The conduction band of NbS2Cl2 lies 1.89 eV above its valence band.

Take the band gap of Hg2Cl2 to be approximately 3.5 eV.